Values from experiment

| composition | density [g/cm³], lab-measured |
|---|---|
| BaFe3(AsO4)2(OH)5(H2O) (dussertite, given as specific gravity) | 3.75 |
| KMg3(AlSi3O10)(OH)2 (phlogopite, specific gravity of mineral) | 2.86 |